Reported measurements

- La4Ba2Cu2O10 (approximate): Curie temperature (experimental) 5 K
- Nd0.7Ca0.05Sr0.25Mn0.98Ga0.02O3: Curie temperature (experimental) 247 K
- SmFe10V2 (I4/mmm, ThMn12 type): Curie temperature (experimental) 610 K
- CrNb3S6: Curie temperature (experimental) 115 K
- GdMn2Ge2 (low-temperature ferromagnetic phase; antiferromagnetic above this): Curie temperature (experimental) 97 K
- URhGa (P-62m, ZrNiAl type): Curie temperature (experimental) 40 K
- CoCr2O4 (spinel): Curie temperature (experimental) 97 K
- YCo3.5Cu0.5B: Curie temperature (experimental) 265 K
- Ni55Mn25Ga20 (NM martensite, nominal composition, Curie point of martensite): Curie temperature (experimental) 325 K
- ThNiFe4: Curie temperature (experimental) 525 K
- NdIr2 (Fd-3m, cubic Laves): Curie temperature (experimental) 12 K
- Ni: Curie temperature (experimental) 630 K